Values from experiment

Al (300 K) was studied experimentally, and its resistivity equals 2.66 μΩ cm.
TaS2 (hexagonal, in the basal plane) was studied experimentally, and its resistivity equals 150 μΩ cm.
As measured, Pt0.823Ru0.177 (Pt-10 wt% Ru, 293 K) is found to have a resistivity of 42 μΩ cm.
As measured, Ni (Fm-3m, fcc, 273 to 298 K) is found to have a resistivity of 6.84 μΩ cm.
Mg (273 K) was studied experimentally, and its resistivity equals 3.96 μΩ cm.
As measured, Os (hcp, 273 K) is found to have a resistivity of 8.2 μΩ cm.
As measured, Ni (electrodeposit, 293 K) is found to have a resistivity of 7.8 μΩ cm.
ZrN (face-centred cubic) was studied experimentally, and its resistivity equals 13.6 μΩ cm.